Reported measurements

When Sn (I41/amd, white tin, 298 K) is measured, the unit cell is a = 5.82 Å, c = 3.17 Å.
When Gd (P63/mmc, α (hcp, A3), 293 K) is measured, the unit cell is a = 3.633 Å, c = 5.779 Å.
When CrO2 (P42/mnm, rutile) is measured, the unit cell is c = 2.916 Å.
Researchers measured AlAs (grown from gallium solution) and found that its unit cell is a = 5.659 Å.